{"formula": "Fe (polycrystal, α, for Fe, 1082 to 1162 K)", "source": "measured", "activation energy of diffusion [kcal/mol]": 60.3}
{"formula": "Ti (polycrystal, beta, low-energy term of two-exponential fit, for Mo, 1173 to 1873 K)", "source": "measured", "activation energy of diffusion [kcal/mol]": 43}
{"formula": "Nb0.66Ti0.34 (polycrystal, for Nb, 1773 to 2273 K)", "source": "measured", "activation energy of diffusion [kcal/mol]": 72}
{"formula": "Fe0.999998Pb0.000002 (for Fe, 1023 to 1163 K)", "source": "measured", "activation energy of diffusion [kcal/mol]": 70.43}